## GaP (film, microcrystalline, partially disordered, optical absorption)
Experimental results
optical gap: 2.2 eV

## WO3 (film, monoclinic, dense oxide layer on polished W, diffuse reflectance)
Experimental results
optical gap: 2.6 eV